When CdAu (for Cd, 573 to 863 K) is measured, the activation energy of diffusion is 118 kJ/mol.
When Ti (for V, 1173 to 1818 K) is measured, the activation energy of diffusion is 134.8 kJ/mol.
When Au (dilute, for Fe) is measured, the activation energy of diffusion is 173 kJ/mol.
When Co (paramagnetic range, for Fe, 1393 to 1573 K) is measured, the activation energy of diffusion is 248.7 kJ/mol.
When Sn (for Hg, along c, 447 to 499 K) is measured, the activation energy of diffusion is 105.9 kJ/mol.
Researchers measured UO2 (for Pm, 1393 to 1683 K) and found that its activation energy of diffusion is 237.8 kJ/mol.
When Zn (for Cd, in the basal plane, 498 to 689 K) is measured, the activation energy of diffusion is 85.4 kJ/mol.
When Pu0.966Ga0.034 (polycrystal, δ, 1.0 wt% Ga, for Pu, 613 to 781 K) is measured, the activation energy of diffusion is 152 kJ/mol.
When Pb (dilute, for Cu) is measured, the activation energy of diffusion is 33.5 kJ/mol.
When Co (polycrystal, for Co, 896 to 1745 K) is measured, the activation energy of diffusion is 288.5 kJ/mol.
When Ge (Fd-3m, diamond cubic, for Ge) is measured, the activation energy of diffusion is 290 kJ/mol.
Researchers measured MgO (for Cr, 1573 to 1973 K) and found that its activation energy of diffusion is 284.74 kJ/mol.
When Al0.9884Zn0.0116 (polycrystal, for Zn, 613 to 893 K) is measured, the activation energy of diffusion is 119 kJ/mol.
When Fe0.799Cr0.201 (for Cr, 1073 to 1673 K) is measured, the activation energy of diffusion is 216.9 kJ/mol.
When Fe (polycrystal, for Cr, 1223 to 1473 K) is measured, the activation energy of diffusion is 276.7 kJ/mol.
Researchers measured Fe3O4 (magnetite, approximate, linear Arrhenius portion after 16% gas release, for He) and found that its activation energy of diffusion is 218 kJ/mol.
When W (polycrystal, very low N content, for N, 873 to 1073 K) is measured, the activation energy of diffusion is 224 kJ/mol.
Researchers measured Pd (for H, 473 to 1548 K) and found that its activation energy of diffusion is 22.19 kJ/mol.
When SiO2 (amorphous, effective water diffusivity, for H2O, 273 to 473 K) is measured, the activation energy of diffusion is 72.3 kJ/mol.
Researchers measured KAlSi3O8 (sanidine, for He, 453 to 1123 K) and found that its activation energy of diffusion is 94 kJ/mol.
Researchers measured (ZrO2)0.905(Y2O3)0.095 (lower-temperature slow component, 18O2 exchange gas, for O) and found that its activation energy of diffusion is 114 kJ/mol.
Researchers measured Be (for Be, 838 to 1338 K) and found that its activation energy of diffusion is 165 kJ/mol.
Researchers measured TiO2 (P42/mnm, rutile, doped with 0.08 mol% Cr2O3, about 5 kPa oxygen, for O, along c) and found that its activation energy of diffusion is 204 kJ/mol.
When Ti3Al (P63/mmc, D0_19, for Ni) is measured, the activation energy of diffusion is 195 kJ/mol.